Laboratory data

## Li0.16PbTiS3 (lithium-intercalated PbTiS3, monoclinic)
Measured results
monoclinic angle β: 98.5 °

## K2Mn3(AsO4)3
Measured results
monoclinic angle β: 114.46 °

## La4Ti4O14
Measured results
monoclinic angle β: 98.66 °

## BaMnGaF7 (BaMnGaF7 type)
Measured results
monoclinic angle β: 91.13 °

## Co2(OH)3I (botallackite type)
Measured results
monoclinic angle β: 94.83 °

## Ag(VO)2(PO4)2
Measured results
monoclinic angle β: 91.46 °

## MnWO4 (monoclinic)
Measured results
monoclinic angle β: 89.17 °

## PbAl2O4
Measured results
monoclinic angle β: 118.8 °